Values from experiment

As measured, Pt is found to have a density of 21.34 g/cm³.
As measured, Gd2(SO4)3 (288 to 298 K) is found to have a density of 4.14 g/cm³.
As measured, TaC (ceramic, bulk density) is found to have a density of 14.7 g/cm³.
As measured, UB12 (Fm-3m, cubic, X-ray density) is found to have a density of 5.825 g/cm³.
As measured, CaCO3 (aragonite, specific gravity of mineral) is found to have a density of 2.9 g/cm³.
As measured, Ce2(Pt(CN)4)3(H2O)18 (monoclinic) is found to have a density of 2.657 g/cm³.
ZrO2 (monoclinic) was studied experimentally, and its density equals 5.85 g/cm³.
Ge4S6I4 (trigonal, calculated from X-ray cell) was studied experimentally, and its density equals 3.54 g/cm³.
As2S3 (orpiment, specific gravity) was studied experimentally, and its density equals 3.48 g/cm³.
As measured, NaSm3SiS7 (hexagonal) is found to have a density of 4.935 g/cm³.
As measured, KCl (initial density of shock specimen) is found to have a density of 1.98 g/cm³.
Mg0.8Fe0.2SiO3 (orthopyroxene) was studied experimentally, and its density equals 3.35 g/cm³.
As measured, NpCl4 (298 K) is found to have a density of 4.96 g/cm³.
Cu2(OH)3Cl (Pnma, atacamite) was studied experimentally, and its density equals 3.776 g/cm³.
EuF2 (Fm-3m, fluorite, 300 K) was studied experimentally, and its density equals 6.32 g/cm³.
As measured, Ca19Mg(Al10Mg2)Si18O68(OH)10 (P4/n, magnesiovesuvianite) is found to have a density of 3.35 g/cm³.